[experimental] UGa2: Curie temperature = 133 K
[experimental] CoS2 (Pa-3, pyrite): Curie temperature = 130 K